Laboratory data

As measured, Be3Al2Si6O18 (beryl, along c, 298 K) is found to have a static permittivity of 6.08. As measured, CuSO4(H2O)5 (at 60 MHz, 290 to 295 K) is found to have a static permittivity of 7.8. As measured, TiO2 (Pbca, brookite, at 1 MHz, 298 K) is found to have a static permittivity of 78. As measured, TeO2 (tetragonal 422, along a, 298 K) is found to have a static permittivity of 23. BaLa2Ti4O12 (ceramic, at 1 MHz) was studied experimentally, and its static permittivity equals 110. As measured, SrSO4 (celestite, radio frequency, along a) is found to have a static permittivity of 7.6. AlSb (zincblende, 300 K) was studied experimentally, and its static permittivity equals 12. As measured, Pb0.6Ba0.4Nb2O6 (ceramic) is found to have a static permittivity of 1800. As measured, PbBi2Ta2O9 (ceramic, orthorhombic, approximate, 298 K) is found to have a static permittivity of 180. BaTiO3 (free (constant stress), along c, 298 K) was studied experimentally, and its static permittivity equals 168. LiTaO3 (constant stress (unclamped), in the basal plane) was studied experimentally, and its static permittivity equals 51. Li2.08TiO3 (ceramic, rock salt superstructure, at microwave frequency, nominal composition with excess Li) was studied experimentally, and its static permittivity equals 24.6. As measured, Ca0.4Li0.24Nd0.28La0.04TiO3 (ceramic, microwave frequency) is found to have a static permittivity of 136.4. GaN (P63mc, wurtzite, along c) was studied experimentally, and its static permittivity equals 10.6. As measured, BiB3O6 (α, along b) is found to have a static permittivity of 8.4. LiNbO3 (at 100 kHz, in the basal plane) was studied experimentally, and its static permittivity equals 85.